Reported measurements

CaV2O6(H2O)4 (rossite) was studied experimentally, and its unit cell equals a = 8.53 Å, b = 8.56 Å, c = 7.02 Å.
NaBiS2 (LiFeO2 type (NaCl superstructure or random)) was studied experimentally, and its unit cell equals a = 5.775 Å.
As measured, Y3FeB7 (Y3FeB7 type, 298 K) is found to have a unit cell of a = 3.423 Å.
Pb5(PO4)3Cl (P63/m, powder, apatite) was studied experimentally, and its unit cell equals a = 9.97 Å, c = 7.32 Å.
As measured, Pt (fcc, 298 K) is found to have a unit cell of a = 3.923 Å.
CsBe2(BO3)F2 was studied experimentally, and its unit cell equals a = 7.695 Å, b = 4.446 Å, c = 7.544 Å.
BaThO3 (E2_1 (perovskite type)) was studied experimentally, and its unit cell equals a = 4.49 Å.
AgAlSnSe4 (tetragonal) was studied experimentally, and its unit cell equals a = 5.882 Å, c = 10.711 Å.
Ni5Al4(OH)18(SO4)2(H2O)10 (carrboydite) was studied experimentally, and its unit cell equals a = 9.14 Å, c = 10.34 Å.
Sr2CeO4 (film, orthorhombic, epitaxial on (100) YSZ) was studied experimentally, and its unit cell equals a = 6.119 Å, c = 3.6 Å.
As measured, AmNbO4 (β, tetragonal, 660 C listed as condition for this form) is found to have a unit cell of a = 5.3 Å, c = 11.34 Å.
As measured, RbBrO3 (R3m, G0_7 type) is found to have a unit cell of a = 6.2 Å, c = 8.12 Å.
Tl2AgCu2As3S7 (gabrielite) was studied experimentally, and its unit cell equals a = 12.138 Å, b = 12.196 Å, c = 15.944 Å.
Cu3AsS4 (enargite) was studied experimentally, and its unit cell equals a = 6.46 Å, b = 7.43 Å, c = 6.18 Å.
As measured, LiFe0.5Ti0.5O2 (LiFeO2 type) is found to have a unit cell of a = 4.137 Å.
As measured, FeP2 (loellingite, 298 K) is found to have a unit cell of c = 2.723 Å.
Br2 (iodine type, 123 K) was studied experimentally, and its unit cell equals a = 4.48 Å, b = 6.67 Å, c = 8.72 Å.
Pr7O6(BO3)(PO4)2 (monoclinic) was studied experimentally, and its unit cell equals c = 12.45 Å.
As measured, Dy2O3 (cubic) is found to have a unit cell of a = 10.67 Å.
Fe (Fm-3m, γ (fcc), 1185 K) was studied experimentally, and its unit cell equals a = 3.633 Å.
Se (monoclinic α) was studied experimentally, and its unit cell equals a = 9.05 Å, b = 9.08 Å, c = 11.61 Å.
CaAl12O19 (P63/mmc, hexagonal) was studied experimentally, and its unit cell equals a = 5.54 Å, c = 21.83 Å.
Po (simple cubic) was studied experimentally, and its unit cell equals a = 3.36 Å.
La0.5Ca0.5Mn0.8Fe0.2O3 (powder, orthorhombic perovskite) was studied experimentally, and its unit cell equals a = 5.43 Å, b = 7.68 Å, c = 5.43 Å.